Experimental results

## Au (fcc)
Experimental results
elastic constant C11: 187 GPa

## Pb (adiabatic, 293 K)
Experimental results
elastic constant C11: 48.3 GPa

## BP (F-43m, zincblende)
Experimental results
elastic constant C11: 315 GPa

## KCl
Experimental results
elastic constant C11: 39.5 GPa